{"formula": "Sb2O3 (pigment)", "source": "experimental", "refractive index": 2.2}
{"formula": "Nb2O5 (film, at 860 nm)", "source": "experimental", "refractive index": 2.2}
{"formula": "K2Zn(CN)4 (yellow light)", "source": "experimental", "refractive index": 1.4}
{"formula": "Mg3(PO4)2(H2O)8 (at 589 nm, bobierrite, natural mineral, least principal value)", "source": "experimental", "refractive index": 1.5}
{"formula": "CaLiAl3BeSi2O10(OH)2 (at 589 nm, bityite, greatest principal value)", "source": "experimental", "refractive index": 1.7}
{"formula": "NaFe3(SO4)2(OH)6 (R-3m, at 589 nm, natrojarosite, in the basal plane)", "source": "experimental", "refractive index": 1.8}
{"formula": "Ca4Al6Si6O24(CO3) (at 589 nm, meionite, in the basal plane, 298 K)", "source": "experimental", "refractive index": 1.6}
{"formula": "Fe2O3 (R-3c, at 760 nm, hematite, relative to air, along c)", "source": "experimental", "refractive index": 2.7}
{"formula": "Ca0.15Fe0.85SiO3 (at 589 nm, pyroxferroite, anisotropic crystal)", "source": "experimental", "refractive index": 1.8}
{"formula": "SiO2 (amorphous, film, at 1600 nm)", "source": "experimental", "refractive index": 1.4}
{"formula": "NiCO3(H2O)6 (at 589 nm, hellyerite, biaxial crystal)", "source": "experimental", "refractive index": 1.5}
{"formula": "SnO2 (film, doped with 0.6-2.7 at.% Sb, pyrolytic film)", "source": "experimental", "refractive index": 1.9}
{"formula": "CaF2 (at 9400 nm)", "source": "experimental", "refractive index": 1.3}
{"formula": "ZrO2", "source": "experimental", "refractive index": 2.1}
{"formula": "Mg3Al2Si3O12 (at 589 nm, pyrope)", "source": "experimental", "refractive index": 1.7}
{"formula": "NaCl (at 686 nm, halite)", "source": "experimental", "refractive index": 1.5}
{"formula": "Si (at 1000 nm)", "source": "experimental", "refractive index": 3.6}
{"formula": "HKSi2O5 (at 589 nm, greatest principal value)", "source": "experimental", "refractive index": 1.5}
{"formula": "Ca4Nb6Si5O24(OH)10(H2O)5 (at 589 nm, mongolite, tetragonal, along c)", "source": "experimental", "refractive index": 1.7}
{"formula": "CaF2 (average value)", "source": "experimental", "refractive index": 1.4}
{"formula": "CaSO4 (soluble anhydrite)", "source": "experimental", "refractive index": 1.5}
{"formula": "BaAl2Si2O8 (P21/c, at 589 nm, paracelsian, least principal value)", "source": "experimental", "refractive index": 1.6}
{"formula": "Fe4(PO4)3(OH)3(H2O)12 (at 589 nm, cacoxenite, Hellertown natural mineral, along c)", "source": "experimental", "refractive index": 1.6}
{"formula": "K2Fe(SO4)2(H2O)6 (at 671 nm, least principal value)", "source": "experimental", "refractive index": 1.5}
{"formula": "Ca3Cr2Si3O12 (at 589 nm, uvarovite, synthetic end member)", "source": "experimental", "refractive index": 1.9}
{"formula": "Pr2(SO4)3(H2O)8 (at 589 nm, monoclinic, greatest principal value)", "source": "experimental", "refractive index": 1.6}
{"formula": "Pb5(VO4)3Cl (at 589 nm, vanadinite, along c)", "source": "experimental", "refractive index": 2.4}
{"formula": "Ca3Al2O6(CaCO3)3(H2O)29 (at 589 nm, calcium aluminate tricarbonate hydrate, dried over Mg(ClO4)2, partly dehydrated from 32 H2O, least principal value)", "source": "experimental", "refractive index": 1.5}
{"formula": "Al2(PO4)(VO4)(H2O)6 (P2/m, at 589 nm, metaschoderite, least principal value)", "source": "experimental", "refractive index": 1.6}
{"formula": "GaAs (film, at 546.1 nm, (111) homoepitaxial film, 2 um, on GaAs)", "source": "experimental", "refractive index": 4}
{"formula": "Au (film, at 397 nm)", "source": "experimental", "refractive index": 1.5}
{"formula": "BeSeO4 (at 589 nm, only one index listed)", "source": "experimental", "refractive index": 1.5}